Laboratory data

Q: What refractive index has been measured for CaF2 (ceramic, at 3000 nm, hot pressed)?
A: 1.4.

Task: give the experimental result for YVO4 (at 1064 nm, Nd3+ doped, along c).
Answer: refractive index 2.2

Q: What refractive index has been measured for TiO2 (I41/amd, film, at 500 nm, anatase, polycrystalline film)?
A: 2.7.

Task: give the experimental result for MgF2 (tetragonal).
Answer: refractive index 1.4